Experimental results

- B (tetragonal, containing 0.1-0.5% Be): unit cell (measured) a = 8.8 Å, c = 5.08 Å
- CeSi2 (I41/amd, ThSi2 type): unit cell (measured) c = 13.81 Å